Measured properties

When Al (at 600 nm) is measured, the refractive index is 1.043. When NaPO3 (amorphous, at 589 nm) is measured, the refractive index is 1.482. When GaAs is measured, the refractive index is 3.54. When La2O3 (amorphous, film, at 550 nm, substrate 300 C) is measured, the refractive index is 1.9. Researchers measured CdS (at 1150 nm, hexagonal, in the basal plane) and found that its refractive index is 2.32. Researchers measured Cd (P63/mmc, at 630 nm, close-packed hexagonal) and found that its refractive index is 1.13. When SiC (at 632.8 nm) is measured, the refractive index is 2.632. Researchers measured BaCO3 (at 589 nm, witherite, least principal value) and found that its refractive index is 1.532. When ZnS (at 600 nm, Raytheon standard grade) is measured, the refractive index is 2.36. When Ca1.96Al1.82Mn1.23Si2.99O12(OH) (at 589 nm, epidote, synthetic, middle principal value) is measured, the refractive index is 1.783. When Al2O3 (at 650 nm, sapphire, in the basal plane, 298 K) is measured, the refractive index is 1.765. Researchers measured BaTiO3 (at 589 nm, biaxial crystal, greatest principal value, 293 K) and found that its refractive index is 2.406. Researchers measured LiNbO3 (point group 3m, in the basal plane) and found that its refractive index is 2.286. When NH4Fe3(SO4)2(OH)6 (at 589 nm, ammoniojarosite, along c) is measured, the refractive index is 1.75. When ZnSe (at 10000 nm, 298 K) is measured, the refractive index is 2.4. When Al (film, at 250 nm) is measured, the refractive index is 0.17. Researchers measured Li2SO4(H2O) (least principal value) and found that its refractive index is 1.465. When AsS (at 600 nm, realgar, least principal value, 298 K) is measured, the refractive index is 2.529. When Co(UO2)2(AsO4)2(H2O)8 (at 589 nm, metakirchheimerite, in the basal plane) is measured, the refractive index is 1.644. Researchers measured Pb5(CrO4)2(PO4)2(H2O) (at 589 nm, embreyite, middle principal value) and found that its refractive index is 2.36. Researchers measured K (film, at 188 nm, evaporated) and found that its refractive index is 0.89. Researchers measured TiO2 (P42/mnm, rutile, visible light, approximate average value) and found that its refractive index is 2.7. When UO2 is measured, the refractive index is 2.35. When KBrO3 (at 589 nm, rhombohedral, along c) is measured, the refractive index is 1.54.